Reported measurements

formula, source, unit cell
Cu6As4S9 (sinnerite), experimental, "a = 9.064 Å, b = 9.83 Å, c = 9.078 Å"
"FeI2 (P-3m1, CdI2 type)", experimental, "a = 4.048 Å, c = 6.764 Å"
KCl (face-centred cubic), experimental, a = 6.29 Å
"Ni58.8P12.1Sn29.1 (P63/mmc, Ni3Sn2 HT, InNi2 type, composition by EDX/WDS, annealed at 850 C)", experimental, "a = 3.921 Å, c = 5.193 Å"
"Ni0.7Fe2.3O4 (Fd-3m, powder, spinel)", experimental, a = 8.352 Å
"LiSc(BH4)4 (P-42c, powder, 298 K)", experimental, "a = 6.076 Å, c = 12.034 Å"
"Al72.5Ni13.5Co14 (decagonal quasicrystal, S1 superstructure, period along tenfold axis, rounded, along c)", experimental, c = 8 Å
"MnAs (P63/mmc, α, NiAs type)", experimental, "a = 3.724 Å, c = 5.706 Å"
NdTa3O9 (P4mm), experimental, "a = 7.822 Å, c = 3.883 Å"
Al2O3 (sapphire), experimental, a = 4.758 Å
Eu1.30Sr1.70Cu2O5.65 (orthorhombic), experimental, "a = 3.744 Å, b = 11.337 Å, c = 20.047 Å"
"Bi2Pt (Pa-3, pyrite type)", experimental, a = 6.69 Å
"UAl2Si2 (Pm-3m, AuCu3 type, partly disordered)", experimental, a = 4.145 Å
"La0.9Sr0.1CrO3 (powder, orthorhombic perovskite, rhombohedral phase also present)", experimental, "a = 5.504 Å, b = 5.471 Å, c = 7.747 Å"
LiH, experimental, a = 4.083 Å
"KIrO3 (Pn-3, KSbO3 type)", experimental, a = 9.487 Å
"Zr5Sb3Cu (P63/mcm, Hf5Sn3Cu type)", experimental, "a = 8.526 Å, c = 5.786 Å"
"FeS (P63/mmc, NiAs type)", experimental, a = 3.44 Å
FeTiO3 (ilmenite), experimental, "a = 5.09 Å, c = 14.07 Å"
BaGe2 (orthorhombic BaSi2 type), experimental, "a = 9.05 Å, b = 6.83 Å"
"KAlSi2O6 (low leucite, tetragonal)", experimental, "a = 13.04 Å, c = 13.85 Å"
"Bi0.85Y0.15FeO3 (R3c, ceramic, rhombohedral, nominal composition, traces of Bi2Fe4O9)", experimental, "a = 5.571 Å, c = 13.843 Å"
"W (Pm-3n, beta-W (A15))", experimental, a = 5.04 Å
"Po (Pm-3m, α simple cubic)", experimental, a = 3.359 Å